K0.30MoO3 (metallic phase above Peierls transition, along b, 300 K) by measurement -> plasma energy 2.7 eV
Ag by measurement -> plasma energy 9.02 eV
Al (intraband Drude term, fit at 0.4 eV) by measurement -> plasma energy 12.7 eV
Au (generalized Drude model with eps infinity, optical frequencies) by measurement -> plasma energy 9 eV